Measured properties

formula, source, unit cell
DyRh1.1Sn3.6 (face-centered-cubic phase III), measured, a = 13.75 Å